compound, source, thermal conductivity [W/(m K)]
Tb3Ga5O12 (ceramic), lab-measured, 5.5
"H2O (P63/mmc, ice Ih)", lab-measured, 2.2
"Ge (cubic, 298 K)", lab-measured, 60
"Al6Si2O13 (ceramic, mullite, 298 K)", lab-measured, 6.7
"SiC (ceramic, pressure sintered)", lab-measured, 92
"U (P42/mnm, β, 1000 K)", lab-measured, 44
"Cs8Sn44 (clathrate, lattice part, 7 K)", lab-measured, 10
"PbSe (4.2e+19 carriers per cm³, total, p-type, Na and Cl doped, grown with 4.5 NaCl per PbSe, 298 K)", lab-measured, 3
"ZnO (ceramic, gray, bulk density 5.20 g/cm3, 366 K)", lab-measured, 20
"Ni3Al (Pm-3m, L1_2, smoothed values, 800 K)", lab-measured, 37
NbC (cubic), lab-measured, 18
Fe (673 K), lab-measured, 50
"Cd (pure, redistilled, cast, 291 K)", lab-measured, 91
"Tl (pure, 173 K)", lab-measured, 54
LiB3O5, lab-measured, 3.5
Al2O3 (773 K), lab-measured, 13